Laboratory data

compound	static permittivity (measured)
ZnS (zincblende, wurtzite, 300 K)	8.9
NaNO2 (at 500 kHz, along b, 298 K)	5.5
Co(NH4)2(SO4)2(H2O)6 (third principal value, monoclinic crystal)	5.6
CsCl (Pm-3m, CsCl structure, 500 Hz to 20 MHz, 300 K)	7
CdSb (Pbca, orthorhombic)	16
Bi0.7Ba0.3Fe0.65Ti0.325Zn0.025O3 (ceramic, doped with 1 mol% MnO2)	650
HfO2 (film, ALD at 300 C, 28 nm, at 1 MHz)	12
BaBi2Nb2O9 (film, at 100 kHz, 2 wt% excess Bi, 300 nm film on Pt/Si, 298 K)	335